Experimental results

formula	ordered moment (experimental) [μB]
Mn (I-43m, α, site III, low temperature, for Mn)	0.6
HoNiO3 (P21/c, monoclinic P21/n, smaller-moment Ni site, charge-ordered, for Ni)	0.6
DyAlO3 (Pnma, for Dy, 1.5 K)	8.2
Cr2S3 (hexagonal, for Cr)	2.1
(CuCl)LaTa2O7 (for Cu)	0.69
CePt3Si (P4mm, tetragonal P4mm, for Ce, along [100])	0.16
Y3Fe5O12 (garnet, for O, 298 K)	0.032
Mn3Si (Heusler type, Mn I site, approximate, for Mn)	2
UPd2Si2 (I4/mmm, ThCr2Si2 type, for U, 8 K)	1.9
Cr (bcc, approximate, incommensurate spin-density wave, for Cr)	0.4
MnPt3 (Mn site, incompletely ordered alloy, for Mn)	3.72
Fe2SiO4 (Pnma, fayalite, M1 site, canted, for Fe, 10 K)	3.88
KMnCl3 (Pnma, α, for Mn)	4.6
Cr (for Cr)	0.5
Fe0.5Pd0.5 (disordered fcc, approximate, for Pd)	0.35
Fe3Al (ordered, Fe_I site (only Fe near neighbours), some atomic disorder likely, for Fe)	2.14